Measured properties

formula	cohesive energy (measured) [kJ/mol]
Er	322
Cr (heat of atomization at 25 C, 298 K)	397
Te (standard enthalpy of atomisation)	197
Tl (standard atomisation enthalpy)	186
Rb (standard enthalpy of atomisation from standard state, not 0 K)	82
Cs (atomization enthalpy)	79
C (enthalpy of formation of monatomic gas)	717
CoO (298 K)	912
La (enthalpy of atomization at room temperature, 298 K)	423
Mn (enthalpy of atomization from standard state, 298 K)	283
Pb (bulk heat of sublimation)	195
Zn (atomisation enthalpy at 298.15 K, 298 K)	131
Rh (standard enthalpy of atomisation at 298 K, 298 K)	556
Ir (standard enthalpy of atomisation at 298 K, 298 K)	669
Rh (fcc, atomisation enthalpy at 298 K, 298 K)	556
Am (standard enthalpy of vaporization to atoms)	284